Measured properties

HoB2 (P6/mmm, powder, AlB2 type) | experimental | unit cell a = 3.279 Å, c = 3.811 Å
NpCr2Si2 (I4/mmm, ThCr2Si2 type) | experimental | unit cell a = 3.863 Å
GaP | experimental | unit cell a = 5.5 Å
Ca5(PO4)3OH (monoclinic hydroxyapatite, pseudohexagonal cell of monoclinic form, mean of three determinations) | experimental | unit cell a = 9.418 Å, c = 6.88 Å
Cu2(OH)3Cl (II α) | experimental | unit cell b = 6.11 Å
Bi0.3Pb0.7Mn0.3Ti0.7O3 (tetragonal perovskite, at the tetragonal-cubic transition, 700 K) | experimental | unit cell a = 3.942 Å, c = 3.985 Å
Sr2Ni(NO2)6 (J1_1 (K2PtCl6 type)) | experimental | unit cell a = 10.56 Å
GeS (orthorhombic) | experimental | unit cell a = 10.44 Å, b = 3.65 Å, c = 4.3 Å
Sn4P3 (R-3m, Bi3Se4 type) | experimental | unit cell a = 3.967 Å
NpF3 (P63/mmc, LaF3 type (tysonite)) | experimental | unit cell c = 7.288 Å
Mo3B2 (P4/mbm, U3Si2 type) | experimental | unit cell a = 6 Å, c = 3.15 Å
Mn2Sn (P63/mmc, B8) | experimental | unit cell a = 4.39 Å, c = 5.46 Å